Q: What bond length has been measured for Cs2Re3Br11 (terminal Br, out of plane, for Re-Br)?
A: 2.47 Å.

Task: give the experimental result for NaV2O5 (V1-O4' bond, for V-O).
Answer: bond length 2.01 Å